## KFe(SO4)2 (yavapaiite)
Experimental results
monoclinic angle β: 94.4 °

## VO2 (D)
Experimental results
monoclinic angle β: 89.3 °

## Gd(OH)2Cl (1s monoclinic)
Experimental results
monoclinic angle β: 111.27 °

## Pb1.34Mn8O16 (coronadite)
Experimental results
monoclinic angle β: 90.2 °

## KNa2Ca2Si8O19(OH)(H2O)6 (mountainite)
Experimental results
monoclinic angle β: 105.75 °

## HfO2 (monoclinic)
Experimental results
monoclinic angle β: 99.18 °

## Mo5TeO16 (monoclinic)
Experimental results
monoclinic angle β: 90.85 °

## Co(NO3)2(H2O)6
Experimental results
monoclinic angle β: 112.79 °

## SrGa2Si2O8 (feldspar)
Experimental results
monoclinic angle β: 115.39 °

## PbCl(GaCl4) (powder)
Experimental results
monoclinic angle β: 118.59 °

## Cu2(OH)3I (botallackite type)
Experimental results
monoclinic angle β: 95.17 °

## Fe5.5Si4O10(OH)8 (greenalite)
Experimental results
monoclinic angle β: 90 °

## ThSiO4 (β, monazite type (huttonite), natural mineral)
Experimental results
monoclinic angle β: 104.92 °

## CrF2 (distorted rutile, 298 K)
Experimental results
monoclinic angle β: 96.52 °

## Bi2O3 (α, pseudo-orthorhombic cell, Z = 8, 298 K)
Experimental results
monoclinic angle β: 90 °

## LiGaGe2O6 (pyroxene)
Experimental results
monoclinic angle β: 108.88 °

## OsO3F2 (monoclinic, high-temperature orange-yellow form)
Experimental results
monoclinic angle β: 93 °

## Ca0.18Mg0.78Fe1.04Si2O6 (low pigeonite, 297 K)
Experimental results
monoclinic angle β: 108.59 °

## Cs4Sn2Te7 (monoclinic)
Experimental results
monoclinic angle β: 105.5 °

## PuNbO4 (monoclinic)
Experimental results
monoclinic angle β: 94.58 °

## Sn2P2S6 (monoclinic, second modification)
Experimental results
monoclinic angle β: 125.56 °

## HfO2 (monoclinic)
Experimental results
monoclinic angle β: 99.25 °

## Na2Ca6Si4O15
Experimental results
monoclinic angle β: 90.57 °

## Dy2NiMoO6 (rock-salt-ordered double perovskite)
Experimental results
monoclinic angle β: 90.04 °